Reported measurements

Na (heat of sublimation to free atoms, 298 K) by measurement -> cohesive energy 26.1 kcal/mol
Pb (evaporation energy) by measurement -> cohesive energy 47 kcal/mol
Ni (heat of sublimation, 298 K) by measurement -> cohesive energy 101 kcal/mol
CsI by measurement -> cohesive energy 126.5 kcal/mol
Ce (fcc, heat of sublimation at 25 C, 298 K) by measurement -> cohesive energy 101.15 kcal/mol
V by measurement -> cohesive energy 122.8 kcal/mol
Se (enthalpy of atomisation at 298 K, 298 K) by measurement -> cohesive energy 52 kcal/mol
RbI (six-coordinate structure) by measurement -> cohesive energy 125 kcal/mol
Mo (heat of atomisation) by measurement -> cohesive energy 158 kcal/mol
Sr (at 298.15 K or the melting point, whichever is lower) by measurement -> cohesive energy 39.1 kcal/mol
Ga (heat of sublimation to atoms at 25 C, 298 K) by measurement -> cohesive energy 66.5 kcal/mol
Au (heat of vaporization to atoms) by measurement -> cohesive energy 82.3 kcal/mol